Laboratory data

KFe(SO4)2(H2O)12 by measurement -> melting point 28 °C
Cd(ClO3)2(H2O)2 by measurement -> melting point 80 °C
MgO (rounded to nearest 100 °C) by measurement -> melting point 2800 °C
PtZr2 by measurement -> melting point 1727 °C
Gd2O3 by measurement -> melting point 2410 °C
UAl3 by measurement -> melting point 1320 °C
PuAl3 (incongruent) by measurement -> melting point 1220 °C
Nd2O2S (hexagonal) by measurement -> melting point 1990 °C
Fe2B (incongruent) by measurement -> melting point 1410 °C
Cd8Cu5 by measurement -> melting point 563 °C
Pr(NO3)3(H2O)6 by measurement -> melting point 56 °C
Ni (99% Ni, approximate) by measurement -> melting point 1450 °C